According to lab measurements, FeS2 (pyrite, mean value for mineral) has a transverse speed of sound of 5.05 km/s.
In the laboratory, W (polarized along [1-10], along [110], 293 K) shows a transverse speed of sound of 2.82 km/s.
According to lab measurements, MgO has a transverse speed of sound of 6.041 km/s.
According to lab measurements, Mn1.62Fe1.38Al2Si3O12 (Ia-3d, polycrystal, garnet, Hill average from single-crystal data) has a transverse speed of sound of 4.76 km/s.
According to lab measurements, Y3Fe5O12 (Ia-3d, garnet, Hill average of single-crystal elastic constants, 293 K) has a transverse speed of sound of 3.886 km/s.
In the laboratory, Co2SiO4 (isotropic average from elastic moduli, 700 K) shows a transverse speed of sound of 3.557 km/s.
In the laboratory, W (isotropic average from single-crystal elastic constants, 80 K) shows a transverse speed of sound of 2.909 km/s.
In the laboratory, TlBr (Pm-3m, CsCl type, Hill average of single-crystal constants, 298 K) shows a transverse speed of sound of 1.096 km/s.
According to lab measurements, SiC has a transverse speed of sound of 7.3 km/s.
According to lab measurements, Ca0.07Ba0.23Co3.95Ni0.05Sb12 (Im-3, polycrystal, skutterudite, 96% dense, 298 K) has a transverse speed of sound of 2.71 km/s.
According to lab measurements, Mg1.82Fe0.18SiO4 (Fd-3m, ringwoodite (γ), isotropic aggregate average) has a transverse speed of sound of 5.68 km/s.
According to lab measurements, Be (hexagonal, polarised along [001], along [100], 293 K) has a transverse speed of sound of 9.1 km/s.
In the laboratory, Hg2Cl2 (calomel, polarised along [1-10], along [110], 293 K) shows a transverse speed of sound of 0.3471 km/s.
In the laboratory, CoO (Fm-3m, rock salt, Hill average from single-crystal constants, 295 K) shows a transverse speed of sound of 3.297 km/s.
According to lab measurements, Ge (polarized along [1-10], along [110], 293 K) has a transverse speed of sound of 2.75 km/s.
According to lab measurements, Na0.44Ca0.56Al1.56Si2.44O8 (plagioclase, displacement along [010], along [100]) has a transverse speed of sound of 3.74 km/s.